Values from experiment

MgAl2O4 (Fd-3m, spinel, natural crystal, adiabatic, cation-disordered by quenching from about 1060 K, 298 K) by measurement -> bulk modulus 198 GPa
Mn (298 K) by measurement -> bulk modulus 124 GPa
Al2O3 (approximate) by measurement -> bulk modulus 254 GPa
GaAs (from single-crystal elastic constants, 300 K) by measurement -> bulk modulus 75 GPa
Al2O3 (adiabatic, 800 K) by measurement -> bulk modulus 244 GPa
LiF (isothermal, 298 K) by measurement -> bulk modulus 67 GPa
Li2O (Fm-3m, room temperature or extrapolated to static limit) by measurement -> bulk modulus 89 GPa
KAlSi3O8 (P-1, microcline) by measurement -> bulk modulus 60 GPa
NaF (Fm-3m, rock salt, from stiffness constants) by measurement -> bulk modulus 49 GPa
ZrC (Fm-3m, NaCl type (B1), porous sample, density 6.118 g/cm3, 298 K) by measurement -> bulk modulus 214 GPa
Pr (polycrystal, 300 K) by measurement -> bulk modulus 30 GPa
FeF2 (P42/mnm, rutile, isothermal) by measurement -> bulk modulus 100 GPa
Cu (from single-crystal elastic constants, 300 K) by measurement -> bulk modulus 137 GPa
Al2O3 (R-3c, ceramic, α, 99.9% pure, grain size 1-6 um, density 3.96 g/cm3) by measurement -> bulk modulus 227 GPa
CaSi2O5 (C2/c, titanite A2/a, isothermal, A2/a phase stable above about 0.2 GPa, K' fixed at 4) by measurement -> bulk modulus 178 GPa
S (isothermal) by measurement -> bulk modulus 8.8 GPa
KF by measurement -> bulk modulus 32 GPa
V2O3 (R-3c, karelianite, corundum type, 300 K) by measurement -> bulk modulus 175 GPa
Sm (α-Sm) by measurement -> bulk modulus 38 GPa
Ge (Fd-3m, diamond, 298 K) by measurement -> bulk modulus 77 GPa
KAlSi3O8 (C2/m, high sanidine, isothermal, 298 K) by measurement -> bulk modulus 57 GPa
Ti (hcp) by measurement -> bulk modulus 108 GPa
Fe (α (bcc), pressure derivative assumed 4) by measurement -> bulk modulus 164 GPa
Al (800 K) by measurement -> bulk modulus 65 GPa
Si3N4 (α) by measurement -> bulk modulus 228 GPa
Al2SiO5 (sillimanite, adiabatic, 298 K) by measurement -> bulk modulus 171 GPa
K (isothermal) by measurement -> bulk modulus 3 GPa
Ca3Al2(SiO4)3 (Ia-3d, grossular garnet, isothermal, 600 K) by measurement -> bulk modulus 160 GPa
TiB2 by measurement -> bulk modulus 224 GPa
(Mg0.91Fe0.09)2SiO4 (Fd-3m, ringwoodite, adiabatic, 298 K) by measurement -> bulk modulus 188 GPa
SnO2 (P42/mnm, cassiterite, isothermal) by measurement -> bulk modulus 200 GPa
GdB6 (298 K) by measurement -> bulk modulus 190 GPa